Laboratory data

As measured, Nd0.5Sr0.5MnO3 (polycrystal, approximate, charge-ordered state below 130 K, scanning tunneling spectroscopy, 79 K) is found to have a band gap of 0.5 eV.
Sn (α (gray tin)) was studied experimentally, and its band gap equals 0.0 eV.
As measured, Cs2AgBiBr6 (Fm-3m, powder, elpasolite (double perovskite), indirect) is found to have a band gap of 2.19 eV.
As measured, AlN (P63mc, wurtzite) is found to have a band gap of 6.23 eV.
As measured, PbCl2 (Pnma, orthorhombic, 298 K) is found to have a band gap of 4.88 eV.
SiC (P63mc, 4H, low temperature) was studied experimentally, and its band gap equals 3.26 eV.
As measured, GaN (F-43m, zincblende) is found to have a band gap of 3.1 eV.
As measured, AlN (P63mc, wurtzite, low-temperature data where available) is found to have a band gap of 6.28 eV.
Bi2Te3 (R-3m, tetradymite, bulk) was studied experimentally, and its band gap equals 0.19 eV.
ZnS (P63mc, wurtzite, 298 K) was studied experimentally, and its band gap equals 3.58 eV.
GaN (P63mc, wurtzite, low-temperature data where available) was studied experimentally, and its band gap equals 3.49 eV.
As measured, SiC (P63mc, 4H, indirect) is found to have a band gap of 3.25 eV.
As measured, AlSb (F-43m, zincblende, indirect, 4 K) is found to have a band gap of 1.7 eV.
As measured, AgNbO3 (perovskite) is found to have a band gap of 2.8 eV.
CuInSe2 (film, slightly In-rich, n-type) was studied experimentally, and its band gap equals 1.04 eV.
As measured, La3TaO7 (orthorhombic weberite) is found to have a band gap of 4.6 eV.
Ge8Sb2Te11 (amorphous) was studied experimentally, and its band gap equals 0.82 eV.
As measured, CdTe (from temperature dependence of conductivity, 820-1350 K, intrinsic electrical conductivity) is found to have a band gap of 1.58 eV.
SiC (6H, indirect) was studied experimentally, and its band gap equals 2.8 eV.
Al0.27Ga0.73As (film, photoemission yield spectroscopy, 120 K) was studied experimentally, and its band gap equals 1.84 eV.
As measured, P (monolayer, phosphorene (black phosphorus), quasiparticle gap of monolayer, PL excitation spectroscopy, 298 K) is found to have a band gap of 2.2 eV.
InP (p-type electrode) was studied experimentally, and its band gap equals 1.3 eV.
As measured, GaAs is found to have a band gap of 1.52 eV.
As measured, CuCl is found to have a band gap of 3.31 eV.
ZnIn2S4 (layered, E perpendicular to c, absorption, 300 K) was studied experimentally, and its band gap equals 2.87 eV.
As measured, Ga0.89In0.11As (film) is found to have a band gap of 1.2 eV.
As measured, Al2O3 (α (sapphire)) is found to have a band gap of 8.8 eV.
As measured, Li2BaSnSe4 (tetragonal) is found to have a band gap of 2.18 eV.
InAs (direct, at the zone centre) was studied experimentally, and its band gap equals 0.42 eV.
As measured, CuInSe2 (film, direct) is found to have a band gap of 1.02 eV.
As measured, InN (F-43m, film, zincblende, zero-density gap, corrected for band filling and renormalization, spectroscopic ellipsometry, 298 K) is found to have a band gap of 0.59 eV.
As measured, ZnS (P63mc, wurtzite, direct, approximate) is found to have a band gap of 3.77 eV.